Measured properties

compound	unit cell (measured)
Sr2Cu(BO3)2 (β)	a = 7.61 Å, b = 10.85 Å, c = 13.5 Å
SnO2 (P42/mnm, rutile)	a = 4.7 Å, c = 3.2 Å
PtF4(SeF4)2 (powder, hexagonal cell)	a = 15.74 Å, c = 4.93 Å
Eu1.91Ce0.09CuO4 (I4/mmm, ceramic, T' structure)	a = 3.9 Å, c = 11.87 Å
Cs2MnF4 (powder, β)	a = 4.31 Å, c = 14.63 Å
Th0.9Ge2 (orthorhombic)	a = 16.64 Å, b = 4.02 Å, c = 4.16 Å
NaNbO3 (Pm-3m, powder, cubic)	a = 3.91 Å
Ba8CoRh6O21 (Ba chain subsystem repeat only, not the full supercell)	c = 4.54 Å
PbFe2Zn(SO4)2(OH)6 (beaverite-(Zn), trigonal)	a = 7.3 Å, c = 17.05 Å
YB12 (cubic dodecaboride)	a = 7.5 Å
AgFe3(SO4)2(OH)6 (argentojarosite)	c = 16.43 Å
Dy2S3 (δ, monoclinic)	a = 10.17 Å, b = 4.02 Å, c = 17.57 Å
Ni10P3Sn5 (Ni10P3Sn5 type, triclinic)	a = 6.46 Å
NaN3 (α (monoclinic), ambient pressure, low temperature)	a = 6.17 Å, b = 3.63 Å, c = 5.26 Å
SiC (F-43m, zincblende)	a = 4.35 Å
Zn4CoTeO8 (cubic)	a = 8.56 Å
YBa2Cu3O7 (film, approximate, as-sputtered c-axis film, oxygen deficient (7-δ, δ unknown), longer than bulk)	c = 11.7 Å
GdPdTl (P-62m, Fe2P type)	a = 7.77 Å, c = 3.81 Å
BaS (cubic)	a = 6.36 Å
PbMo6Se6 (M2Mo6X6 type, hexagonal, Pb content approximately 1)	a = 8.52 Å, c = 4.49 Å
NaAlSi2O6(H2O) (analcime)	a = 13.72 Å
MoF6 (orthorhombic, below -9.6 C)	a = 9.61 Å, b = 8.75 Å, c = 5.07 Å
(BCl2N3)3 (monoclinic)	a = 8.87 Å, b = 14.49 Å, c = 10.54 Å
PuOBr	a = 4.02 Å, c = 7.57 Å
Mn0.32Pd0.68 (I4/mmm, powder, MnPd3-type long-period superlattice)	a = 4.02 Å
C40VOF3 (graphite intercalation compound)	c = 18.07 Å
FePO4 (rodolicoite)	a = 5.05 Å, c = 11.21 Å
Sn (I41/amd, powder, β (white tin), 287.12 K)	a = 5.83 Å, c = 3.18 Å
Sn1.2Mo6S7.6 (Chevrel phase, nominal starting composition, hexagonal cell, 298 K)	a = 9.16 Å, c = 11.34 Å
Ti (Im-3m, β, bcc)	a = 3.31 Å
SrFe8O13 (hexagonal)	a = 5.86 Å, c = 23.03 Å
BeCl2 (β' (cubic primitive))	a = 8.27 Å